Measured properties

According to lab measurements, VO2 (P42/mnm, rutile) has a unit cell of a = 4.54 Å.
In the laboratory, Ce (hcp) shows a unit cell of a = 3.68 Å, c = 11.86 Å.
In the laboratory, RbO2 shows a unit cell of a = 4.25 Å, c = 7.04 Å.
According to lab measurements, Pr12O22 (monoclinic) has a unit cell of a = 6.69 Å, b = 11.6 Å, c = 15.47 Å.